In the laboratory, CaMoO4 (tetragonal, Hill average of single-crystal constants, adiabatic, 298 K) shows a shear modulus of 40 GPa.

In the laboratory, KCl (sylvite, 298 K) shows a shear modulus of 9.4 GPa.